Reported measurements

When Si3N4 (ceramic, 1172 K) is measured, the linear thermal expansion coefficient is 2.6 10⁻⁶/K.
Researchers measured Al2O3 (ceramic, substrate ceramic) and found that its linear thermal expansion coefficient is 6.4 10⁻⁶/K.
Researchers measured Be12Nb (provisional smoothed values, 10% uncertainty, 293 K) and found that its linear thermal expansion coefficient is 10 10⁻⁶/K.
Researchers measured Mo (typical value, 298 K) and found that its linear thermal expansion coefficient is 4.9 10⁻⁶/K.
Researchers measured SiO2 (amorphous, fused silica, approximate mean value, 273 to 1273 K) and found that its linear thermal expansion coefficient is 0.5 10⁻⁶/K.
When SiC (mean over range, 298 to 1523 K) is measured, the linear thermal expansion coefficient is 4.4 10⁻⁶/K.
When Al2O3 (R-3c, α (corundum), 293 to 2023 K) is measured, the linear thermal expansion coefficient is 8.6 10⁻⁶/K.
When La0.18Y1.82O3 (273 to 2000 K) is measured, the linear thermal expansion coefficient is 8.9 10⁻⁶/K.